{"formula": "MgAl2O4 (spinel, 373 to 1373 K)", "source": "lab-measured", "linear thermal expansion coefficient [10⁻⁶/K]": 9.2}